Experimental results

When Sr (M4 (3d3/2), for Sr) is measured, the core-level binding energy is 135 eV.

Researchers measured Li2Si2O5 (polycrystal, monoclinic, O 1s, bridging oxygen, higher component, recovered after crystallization at 2.5 GPa, for O) and found that its core-level binding energy is 533.43 eV.

When Ni (2p3/2 (L3), for Ni) is measured, the core-level binding energy is 853 eV.

When PbO2 (film, 4f5/2, Pb4+ component, electrodeposited non-stoichiometric coating, for Pb) is measured, the core-level binding energy is 141.79 eV.

When Cu3BiS3 (film, wittichenite, 2p3/2, sputter-cleaned surface, C 1s at 285.0 eV, for Cu) is measured, the core-level binding energy is 932.23 eV.

When ZnO (1s, C 1s = 284.6 eV reference, for O) is measured, the core-level binding energy is 530.6 eV.

When KAlSi3O8 (P-1, microcline, 2p, natural mineral, for Al) is measured, the core-level binding energy is 74.5 eV.

When Pd (3d5/2, for Pd, 298 K) is measured, the core-level binding energy is 335.4 eV.

Researchers measured Ca5(PO4)3OH (hydroxyapatite, 2p, for Ca) and found that its core-level binding energy is 347.1 eV.

When Sm (M4, for Sm) is measured, the core-level binding energy is 1107 eV.

When FeS2O3 (S 2p, higher of two peaks, C 1s reference 285 eV, for S) is measured, the core-level binding energy is 168.7 eV.

Researchers measured Te (M5 (3d5/2), for Te) and found that its core-level binding energy is 572 eV.

When SiC (C 1s, for C) is measured, the core-level binding energy is 282.7 eV.

When Tl (N7 (4f7/2), for Tl) is measured, the core-level binding energy is 118 eV.

Researchers measured Sr (N2 (4p1/2), for Sr) and found that its core-level binding energy is 20 eV.

Researchers measured Sr (3d5/2, for Sr) and found that its core-level binding energy is 134.3 eV.

When Co30Cr20Ni20Mo20Ti10 (film, 2p1/2, C 1s set to 284.6 eV, for Co) is measured, the core-level binding energy is 793.29 eV.

Researchers measured Na3PdF6 (3d3/2, for Pd) and found that its core-level binding energy is 343.5 eV.

When WO3 (O 1s, referenced to adventitious C 1s at 284.6 eV, for O) is measured, the core-level binding energy is 530.2 eV.

Researchers measured BaTiO3 (film, 2p1/2, sol-gel film annealed at 80 C, hexagonal nanocrystals in amorphous phase, for Ti) and found that its core-level binding energy is 463.25 eV.

When Nb (3d5/2, for Nb) is measured, the core-level binding energy is 202 eV.

Researchers measured LiNi0.77Co0.1Mn0.1Cr0.03O2 (2p3/2, fitted Mn4+ component, C 1s = 284.6 eV, for Mn) and found that its core-level binding energy is 642.1 eV.

When SrO (powder, 3d5/2, for Sr) is measured, the core-level binding energy is 132.3 eV.

When Gd2(SO4)3(H2O)8 (4f, ionization energy from vacuum level, main peak, for Gd) is measured, the core-level binding energy is 17.5 eV.

Researchers measured Mn2B (powder, 3p, C 1s at 284 eV, for Mn) and found that its core-level binding energy is 49.1 eV.

When C3N4 (graphitic, C 1s, sp2 carbon in N=C-N, for C) is measured, the core-level binding energy is 288.08 eV.

Researchers measured InCl3 (3d5/2, for In) and found that its core-level binding energy is 446 eV.

Researchers measured TiO2 (film, O 1s, lattice oxygen, 4000 eV photons, not corrected for about 0.12 eV recoil shift, APTES-functionalised surface, for O, 298 K) and found that its core-level binding energy is 530.7 eV.

When ZrO2 (monoclinic, 3d3/2, for Zr) is measured, the core-level binding energy is 184.6 eV.

When Fe (2p1/2, for Fe) is measured, the core-level binding energy is 720.65 eV.

Researchers measured Zr (N1, for Zr) and found that its core-level binding energy is 52 eV.

Researchers measured U (6s, for U) and found that its core-level binding energy is 44 eV.